Measured properties

- Ca9Si6O18H2(OH)8(H2O)6 (at 589 nm, jennite, greatest principal value): refractive index (measured) 1.571
- CaCO3 (at 589 nm, aragonite, middle principal value): refractive index (measured) 1.681